Measured properties

InN (P63mc, wurtzite, 300 K) by measurement -> heat capacity 41.8 J/(mol K)
Be (mean over the range, 273 to 373 K) by measurement -> heat capacity 18.5 J/(mol K)
PuCl3 (298 K) by measurement -> heat capacity 103 J/(mol K)
Co (293 K) by measurement -> heat capacity 26.4 J/(mol K)
CsI (298 K) by measurement -> heat capacity 53 J/(mol K)
Fe (mean over the range, 293 to 373 K) by measurement -> heat capacity 25.7 J/(mol K)
Fe3O4 (magnetite, α, 298.15 K) by measurement -> heat capacity 150.8 J/(mol K)
Ba by measurement -> heat capacity 27.5 J/(mol K)
WC (hexagonal, 293 K) by measurement -> heat capacity 35.2 J/(mol K)
AlPO4(H2O)2 (variscite, 298 K) by measurement -> heat capacity 165.98 J/(mol K)
CaSO4(H2O)2 (298 K) by measurement -> heat capacity 186 J/(mol K)
Co by measurement -> heat capacity 25.69 J/(mol K)
MgAl2O4 (spinel, mean over range, 282 to 371 K) by measurement -> heat capacity 116 J/(mol K)
Rb (bcc, 293 K) by measurement -> heat capacity 28.6 J/(mol K)
PuO2 (300 K) by measurement -> heat capacity 67.74 J/(mol K)
Ni3S2 (298 K) by measurement -> heat capacity 117.7 J/(mol K)
Zr (crystal bar, 297 K) by measurement -> heat capacity 26.7 J/(mol K)
AgBr (298.15 K) by measurement -> heat capacity 54.599 J/(mol K)
K2Be(SO4)2 by measurement -> heat capacity 197 J/(mol K)
K2SO4 (298 K) by measurement -> heat capacity 131.3 J/(mol K)
SiC (hexagonal, 300 K) by measurement -> heat capacity 27.6 J/(mol K)
Sn (Fd-3m, gray, 286.2 K) by measurement -> heat capacity 25.656 J/(mol K)
Fe (solid) by measurement -> heat capacity 25.1 J/(mol K)
Ag (Fm-3m, fcc, 293 K) by measurement -> heat capacity 25.3 J/(mol K)
FeBr2 (298 K) by measurement -> heat capacity 80.2 J/(mol K)
Sn (gray, 298 K) by measurement -> heat capacity 25.7 J/(mol K)
C (diamond) by measurement -> heat capacity 6.37 J/(mol K)
Al by measurement -> heat capacity 24.17 J/(mol K)
Cs (293 K) by measurement -> heat capacity 30.6 J/(mol K)
Al2O3 (298.15 K) by measurement -> heat capacity 78.7 J/(mol K)
LaF3 by measurement -> heat capacity 90.4 J/(mol K)
CaCO3 (mean over range, 273 to 373 K) by measurement -> heat capacity 88 J/(mol K)